Values from experiment

Task: give the experimental result for Ni0.943V0.057 (polycrystal, 293 K).
Answer: density 8.82 g/cm³

Q: What density has been measured for CsCdTbSe3 (orthorhombic, X-ray density, 153 K)?
A: 5.682 g/cm³.